Measurements on TbRu3B2 (P6/mmm, hexagonal CeCo3B2 type) yield a unit cell of a = 5.495 Å.

Measurements on PbCu(OH)2SO4 (linarite) yield a unit cell of b = 5.65 Å, c = 4.7 Å.

By experiment, one obtains for Nb2Al (P42nm, sigma phase) a unit cell of a = 9.943 Å, c = 5.186 Å.

By experiment, one obtains for La2CoO4 (low-temperature tetragonal, below the 135 K structural transition) a unit cell of a = 5.53 Å.